Laboratory data

Zn (from about half the Debye temperature up to it, calorimetric) was studied experimentally, and its Debye temperature equals 245 K.

Al (Debye-function fit to heat capacity data, calorimetric) was studied experimentally, and its Debye temperature equals 398 K.

As measured, Th (low temperature limit) is found to have a Debye temperature of 163 K.

As measured, Sr (low temperature) is found to have a Debye temperature of 147 K.

As measured, MnCl2 (from heat capacity using layer-lattice formula, calorimetric) is found to have a Debye temperature of 324 K.

As measured, SnSe (from measured sound speeds, along b, elastic, 300 K) is found to have a Debye temperature of 142 K.

As measured, Zr (P63/mmc, α (hcp)) is found to have a Debye temperature of 291 K.

As measured, Zn (limit T to 0 K, elastic) is found to have a Debye temperature of 327 K.

Ag was studied experimentally, and its Debye temperature equals 226 K.

As measured, YNi4B (low-temperature value, from data below 12 K, calorimetric) is found to have a Debye temperature of 458 K.

As measured, ZnO (P63mc, wurtzite, effective value from Lamb-Mössbauer factor) is found to have a Debye temperature of 317 K.

As measured, (Mo0.4Ru0.6)80P20 (amorphous, calorimetric) is found to have a Debye temperature of 267 K.

As measured, PbS (Fm-3m, galena, elastic) is found to have a Debye temperature of 214 K.

In (tetragonal, low-temperature limit (0 K), calorimetric) was studied experimentally, and its Debye temperature equals 110 K.

As measured, NaCl (Fm-3m, rock salt, common temperature factor assumed for both ions, diffraction) is found to have a Debye temperature of 320 K.

Y3Ni13B2 (from data over 0.3-300 K) was studied experimentally, and its Debye temperature equals 374 K.

As measured, NaBr (cubic) is found to have a Debye temperature of 225 K.

KBr (from specific heat at T near half the Debye temperature, calorimetric) was studied experimentally, and its Debye temperature equals 180 K.

Ba8Cu6Si40 (type-I clathrate, resistivity) was studied experimentally, and its Debye temperature equals 300 K.

As measured, BaF2 (cubic) is found to have a Debye temperature of 282 K.

As measured, BaSnO3 (flux-grown, undoped, calorimetric) is found to have a Debye temperature of 497 K.

RbCl (Fm-3m, NaCl structure, low-temperature limit, calorimetric, 0 K) was studied experimentally, and its Debye temperature equals 165 K.

YBa2Cu3O7 (C/T vs T^2 fit, T^2 = 25-81 K^2, Schottky part omitted, calorimetric) was studied experimentally, and its Debye temperature equals 410 K.

As measured, Cs is found to have a Debye temperature of 33 K.

As measured, Pr (from heat capacity at T near half the Debye temperature, calorimetric) is found to have a Debye temperature of 120 K.

CdGeP2 (I-42d, chalcopyrite, 0 K value, calorimetric) was studied experimentally, and its Debye temperature equals 340 K.

MgO (Fm-3m, rock salt, Hill average of single-crystal constants, elastic, 298 K) was studied experimentally, and its Debye temperature equals 942.3 K.

As measured, LaIn3 (Pm-3m, AuCu3 type, calorimetric) is found to have a Debye temperature of 170 K.

As measured, CdS is found to have a Debye temperature of 219 K.

As measured, Ne (solid, from specific heat at T near half the Debye temperature, calorimetric) is found to have a Debye temperature of 60 K.

As measured, Mg2Si (Fm-3m) is found to have a Debye temperature of 450 K.

As measured, Re is found to have a Debye temperature of 262 K.